The accepted value for the gap of RuAs2 is approximately 0.8 eV.

Mg3As2's gap is 2.6 eV.

Rb3Ta2AsS11 is a semiconductor whose gap is 2.21 eV.

It takes about 0.58 eV to lift an electron across the gap of In0.7Ga0.3As.

The valence and conduction bands of GaAs0.6P0.4 are separated by 1.91 eV.

The gap in ZnSiAs2 amounts to 1.7 eV.